composition	unit cell (experimental)
K15.6(AlO2)28.8(SiO2)24.5(PO2)10.7(H2O)55 (zeolite P-W, phillipsite type, tetragonal)	a = 20.17 Å, c = 10.03 Å
Cr1.2Mo6Se8 (triclinic)	a = 6.75 Å, b = 6.75 Å, c = 6.7 Å